compound, source, Young's modulus [GPa]
"C (monolayer, graphene, single layer, thickness taken as 0.335 nm, in the basal plane)", experimental, 1000
"W (from single-crystal elastic compliances, along [100], 298 K)", experimental, 385
C60 (solvated crystals), experimental, 16
"Ru (P63/mmc, close-packed hexagonal, 293 K)", experimental, 476
Al2O3 (whisker), experimental, 380
"CrN (film, coating on carburised steel)", experimental, 327
"SiC (ceramic, α, sintered, 1273 K)", experimental, 378
"Gd3Sc2Ga3O12 (cubic garnet, 300 K)", experimental, 210
"SiO2 (quartz, Voigt-Reuss-Hill average from single-crystal elastic constants)", experimental, 96
"AlN (ceramic, solid-phase sintered)", experimental, 300
CoCrNi (polycrystal), experimental, 231
"Al2O3 (ceramic, 99.9% pure, >99% dense, 22 um grains, MgO sintering aid)", experimental, 380
"Al (Fm-3m, fcc)", experimental, 65
VC (cubic), experimental, 422
"Ni (polycrystal, high-purity electrodeposited)", experimental, 212
"K2Ti6O13 (whisker, along its axis)", experimental, 274
"Zr (crystal bar, 297 K)", experimental, 96
"GaAs (computed from single-crystal stiffnesses, along [100])", experimental, 85
"Ni (fcc, derived from single-crystal elastic constants, along [531])", experimental, 183
"Mg (polycrystal, forged, 99.95% Mg, 293 K)", experimental, 45
"(ZrO2)0.9(Y2O3)0.1 (cubic, dynamic modulus, average, axis approximately [100], along [100], 298 K)", experimental, 335
"Hf0.44Zr0.44Ti0.12CoSb0.8Sn0.2 (polycrystal, half-Heusler, p-type, nanograined bulk)", experimental, 221
"Fe72.5Ga27.5 (Fm-3m, DO3, along [111])", experimental, 290
"BiCuSeO (tetragonal, ZrSiCuAs type)", experimental, 76
Sn (white), experimental, 54
"B (amorphous, rods, about 99 wt% boron)", experimental, 441
"Pt (polycrystal, drawn wire)", experimental, 168
"Cu (polycrystal, rolled)", experimental, 124
Ag, experimental, 79
"C (Fd-3m, diamond, generally accepted value, minimum over directions)", experimental, 1050
"GaAs (along [110], 293 K)", experimental, 121
Pb (average modulus), experimental, 15